Experimental results

Zn was studied experimentally, and its heat capacity equals 25.9 J/(mol K). As measured, C (film, graphite, approximate, graphitized polyimide film, 298 K) is found to have a heat capacity of 8.53 J/(mol K). C (diamond, type IIb, 300 K) was studied experimentally, and its heat capacity equals 6.13 J/(mol K). SiO1.38C0.32 (amorphous, polymer-derived, pyrolysed at 1100 C, 0.3% open porosity, 0.27% free carbon, 323 K) was studied experimentally, and its heat capacity equals 42.7 J/(mol K). As measured, VI2 (298.15 K) is found to have a heat capacity of 74.8 J/(mol K). Ir (300 K) was studied experimentally, and its heat capacity equals 24.9 J/(mol K). B2O3 (298.15 K) was studied experimentally, and its heat capacity equals 62.9 J/(mol K). NbB2 was studied experimentally, and its heat capacity equals 47.78 J/(mol K). As measured, CaCO3 (aragonite, 298 K) is found to have a heat capacity of 81.25 J/(mol K). Hg2F2 (298 K) was studied experimentally, and its heat capacity equals 100.4 J/(mol K). As measured, TaB2 (hexagonal) is found to have a heat capacity of 50.7 J/(mol K). As measured, Li (298 K) is found to have a heat capacity of 24.9 J/(mol K). W (293 K) was studied experimentally, and its heat capacity equals 24.1 J/(mol K). As measured, Mg2SiO4 (298.15 K) is found to have a heat capacity of 118.69 J/(mol K). As measured, Tb2O3 (298 K) is found to have a heat capacity of 115.9 J/(mol K). Cu (fcc, 298 K) was studied experimentally, and its heat capacity equals 24.44 J/(mol K). As measured, TaN is found to have a heat capacity of 41 J/(mol K). As measured, Gd2O3 (cubic, 293 K) is found to have a heat capacity of 94 J/(mol K). As measured, KAl3Si3O10(OH)2 (muscovite, natural mica) is found to have a heat capacity of 344 J/(mol K). Ba (298 K) was studied experimentally, and its heat capacity equals 26.36 J/(mol K). As measured, ZrTiO4 (298 K) is found to have a heat capacity of 114 J/(mol K). Al2O3 (sapphire, labelled Cv in source, 300 K) was studied experimentally, and its heat capacity equals 78.5 J/(mol K). ZnS (wurtzite, 298.15 K) was studied experimentally, and its heat capacity equals 45.88 J/(mol K). PbSO4 (298 K) was studied experimentally, and its heat capacity equals 104.3 J/(mol K). As measured, Th (α, 298 K) is found to have a heat capacity of 27.4 J/(mol K). As measured, CsAl(SO4)2(H2O)12 (293 K) is found to have a heat capacity of 619 J/(mol K). Cu2S (α, constant value over the range, 298 to 376 K) was studied experimentally, and its heat capacity equals 81.6 J/(mol K). Sn17Zn7P22I8 (clathrate, 300 K) was studied experimentally, and its heat capacity equals 1300 J/(mol K). Os (P63/mmc, hcp) was studied experimentally, and its heat capacity equals 24.84 J/(mol K). As measured, Ni (298 K) is found to have a heat capacity of 26.03 J/(mol K). As measured, Pt (mean value from 0 C) is found to have a heat capacity of 26.1 J/(mol K). As measured, ScN is found to have a heat capacity of 37 J/(mol K).